composition & method & density [g/cm³] \\
\hline
Ca(OH)2 (293 K) & experiment & 2.24 \\
AgPb3MnSb5S12 (uchucchacuaite, monoclinic, first sample, calculated from X-ray cell) & experiment & 5.487 \\